Measured properties

Experiment gives SrCrF5 a Curie-Weiss temperature of -18 K. Experiments find that (Cr0.1Ti0.9)5S6 (Curie-Weiss fit with temperature-independent term) has a Curie-Weiss temperature of -1 K.